Measured properties

- PrBa2Cu2.85Ni0.15O7 (ceramic, oxygen content 7-δ): unit cell (lab-measured) a = 3.904 Å, b = 3.916 Å, c = 11.667 Å
- (NPBr2)3: unit cell (lab-measured) a = 14.43 Å
- Pb6Cr(CrO4)2(SO4)(OH)7FCl (evanichite, trigonal): unit cell (lab-measured) a = 7.765 Å
- RhTe (P63/mmc, NiAs type): unit cell (lab-measured) a = 3.99 Å, c = 5.66 Å
- AcOBr: unit cell (lab-measured) a = 4.28 Å, c = 7.41 Å
- PrNi3In6 (LaNi3In6 type): unit cell (lab-measured) a = 4.336 Å, b = 7.538 Å, c = 12.043 Å
- Hg3TeBr4 (orthorhombic, alternative smaller cell): unit cell (lab-measured) a = 6.723 Å, b = 12.027 Å, c = 12.62 Å
- Sr4Al14O25 (300 K): unit cell (lab-measured) a = 24.745 Å, b = 8.473 Å, c = 4.881 Å
- Cd2Ni2F6S (cubic): unit cell (lab-measured) a = 10.523 Å
- KZn13 (powder): unit cell (lab-measured) a = 12.36 Å
- TiS (P63/mmc, NiAs type): unit cell (lab-measured) a = 3.28 Å, c = 6.421 Å
- LaMnO3.000 (perovskite, pseudocubic monoclinic cell, beta 92 deg 16 min, annealed at log pO2(atm) = -8.79): unit cell (lab-measured) a = 3.993 Å, b = 3.854 Å, c = 3.993 Å